compound	elastic constant C12 (experimental) [GPa]
Ir (Fm-3m, fcc)	249